Si was studied experimentally, and its Vickers hardness equals 820 kgf/mm².
ZrC was studied experimentally, and its Vickers hardness equals 2100 kgf/mm².
As measured, Mo0.25V0.25Ti1.5Zr0.5 is found to have a Vickers hardness of 408.6 kgf/mm².
As measured, Ag0.998Mn0.002 (polycrystal, annealed in Ar) is found to have a Vickers hardness of 50 kgf/mm².
Ca5(PO4)3F ((10-10) face, apatite, at 10 um indent diagonal) was studied experimentally, and its Vickers hardness equals 760 kgf/mm².
ZrSi2 (orthorhombic, HV 1) was studied experimentally, and its Vickers hardness equals 942 kgf/mm².
Fe3C (Pnma, cementite) was studied experimentally, and its Vickers hardness equals 800 kgf/mm².
As measured, Al2O3 (ceramic, white alumina cutting-tool ceramic) is found to have a Vickers hardness of 1900 kgf/mm².
As measured, Fe0.65Ni0.35 (Fm-3m, fcc, annealed, 298 K) is found to have a Vickers hardness of 130 kgf/mm².
As measured, Cu3As (α (domeykite, cubic)) is found to have a Vickers hardness of 206 kgf/mm².
Al2O3 (corundum, 298 K) was studied experimentally, and its Vickers hardness equals 2100 kgf/mm².
Pm (dhcp, 10 kg load) was studied experimentally, and its Vickers hardness equals 63 kgf/mm².
As measured, Ta (polycrystal, arc-melted, as cast, 1473 K) is found to have a Vickers hardness of 21 kgf/mm².
As measured, NbVAlTi (bcc) is found to have a Vickers hardness of 440 kgf/mm².
ZrO2 (ceramic, hot isostatically pressed engineering zirconia) was studied experimentally, and its Vickers hardness equals 1200 kgf/mm².
As measured, Ta2N (hexagonal) is found to have a Vickers hardness of 1220 kgf/mm².
As measured, B12C is found to have a Vickers hardness of 4100 kgf/mm².
As measured, MgB2 (approximate value) is found to have a Vickers hardness of 1500 kgf/mm².
Mg (polycrystal, extruded, microwave sintered powder, 98.5% purity, 0.12% porosity) was studied experimentally, and its Vickers hardness equals 40 kgf/mm².
As measured, Cr (film, electroplated) is found to have a Vickers hardness of 800 kgf/mm².
As measured, Cu9S5 (digenite, natural mineral, mean) is found to have a Vickers hardness of 61 kgf/mm².
CaWO4 (I41/a, scheelite, mean for natural mineral) was studied experimentally, and its Vickers hardness equals 361 kgf/mm².
As measured, TiB2 is found to have a Vickers hardness of 4000 kgf/mm².
As measured, Al2O3 (ceramic, HV 30, scatter ± 500, 298 K) is found to have a Vickers hardness of 1700 kgf/mm².
As measured, Mo2C (β, microhardness, HV 0.05 load) is found to have a Vickers hardness of 1500 kgf/mm².
Fe77.5P12.5C10 (amorphous, melt-spun wire, 100-160 um diameter) was studied experimentally, and its Vickers hardness equals 800 kgf/mm².
As measured, FeO (673 K) is found to have a Vickers hardness of 350 kgf/mm².
PuNi (Cmcm, TlI type) was studied experimentally, and its Vickers hardness equals 250 kgf/mm².
As2S3 (orpiment, natural mineral, mean) was studied experimentally, and its Vickers hardness equals 38 kgf/mm².
As measured, FeAsS (arsenopyrite, natural, from quartz veins, galena impurities) is found to have a Vickers hardness of 950 kgf/mm².
As measured, V (Im-3m, bcc) is found to have a Vickers hardness of 120 kgf/mm².
As measured, RbBr (load-corrected true hardness) is found to have a Vickers hardness of 7.6 kgf/mm².